{"formula": "Al2S3 (α, ordered-vacancy wurtzite type)", "source": "measured", "unit cell": "a = 6.423 Å, c = 17.83 Å"}
{"formula": "Na2Mg3Fe2Si8O22(OH)2 (magnesioriebeckite)", "source": "measured", "unit cell": "a = 9.79 Å, b = 18.12 Å, c = 5.28 Å"}
{"formula": "Am2CoGa8 (P4/mmm, Ho2CoGa8 type)", "source": "measured", "unit cell": "a = 4.255 Å, c = 11.165 Å"}
{"formula": "Y2PrFe5O12 (Ia-3d, garnet)", "source": "measured", "unit cell": "a = 12.478 Å"}